Laboratory data

La (heat of sublimation at 25 C, 298 K) | lab-measured | cohesive energy 431 kJ/mol
Po (standard atomisation enthalpy) | lab-measured | cohesive energy 146 kJ/mol
Cs (standard enthalpy of atomisation from the element's standard state, not 0 K energy) | lab-measured | cohesive energy 76.5 kJ/mol
LiF (enthalpy of atomization at 25 C, 298 K) | lab-measured | cohesive energy 849 kJ/mol